Laboratory data

In the laboratory, Mn2SnS4 (orthorhombic) shows a unit cell of c = 3.664 Å. In the laboratory, As2O3 (powder) shows a unit cell of a = 11.077 Å. According to lab measurements, (Co(NH3)6)2P4O13(H2O)5 has a unit cell of a = 15.478 Å, b = 12.636 Å, c = 14.511 Å. In the laboratory, Ag2BaSnS4 (orthorhombic) shows a unit cell of b = 7.129 Å. In the laboratory, Au2Mn (I4/mmm, tetragonal) shows a unit cell of a = 3.369 Å, c = 8.756 Å. According to lab measurements, CrCl3(H2O)6 (trans-[CrCl2(H2O)4]Cl·2H2O isomer) has a unit cell of c = 11.64 Å. In the laboratory, CaB2Si2O8 (danburite, 298 K) shows a unit cell of a = 8.037 Å, b = 8.757 Å, c = 7.722 Å. In the laboratory, Bi4Ti2.02Cr0.98O12 (ceramic, layered perovskite, oxygen-deficient, O12-delta; limit of solid solution) shows a unit cell of a = 5.461 Å, b = 5.445 Å. According to lab measurements, Cu2ZnSiSe4 (orthorhombic, wurtzite-derived) has a unit cell of c = 6.44 Å. According to lab measurements, BaZn5 (orthorhombic) has a unit cell of a = 5.32 Å, b = 8.44 Å, c = 10.78 Å. In the laboratory, SrLaAlO4 (tetragonal) shows a unit cell of a = 3.77 Å. According to lab measurements, KFeS2 (mC16) has a unit cell of a = 7.05 Å, b = 11.28 Å, c = 5.4 Å.